Measured properties

Researchers measured Mg (P63/mmc, hcp) and found that its cohesive energy is 1.5 eV per atom.
Researchers measured FeCl3 and found that its cohesive energy is 3 eV per atom.
When Cr (heat of sublimation at 298 K, 298 K) is measured, the cohesive energy is 3.9 eV per atom.
When MgO is measured, the cohesive energy is 5.2 eV per atom.
When Ru (hcp) is measured, the cohesive energy is 6.7 eV per atom.
Researchers measured N (hexagonal) and found that its cohesive energy is 4.9 eV per atom.
Researchers measured Ge and found that its cohesive energy is 3.9 eV per atom.
When Co (sublimation energy) is measured, the cohesive energy is 4.4 eV per atom.
Researchers measured Fe (heat of atomization) and found that its cohesive energy is 4.2 eV per atom.
Researchers measured KAlSi3O8 (microcline, 298 K) and found that its cohesive energy is 5.8 eV per atom.
When I (orthorhombic) is measured, the cohesive energy is 1.1 eV per atom.
Researchers measured WO3 (triclinic, 0 K) and found that its cohesive energy is 6.3 eV per atom.
When Au (0 K) is measured, the cohesive energy is 3.6 eV per atom.
When SiO2 (α-quartz) is measured, the cohesive energy is 6.4 eV per atom.
When Y2O3 is measured, the cohesive energy is 6.9 eV per atom.
Researchers measured Os (heat of sublimation to atoms) and found that its cohesive energy is 8.1 eV per atom.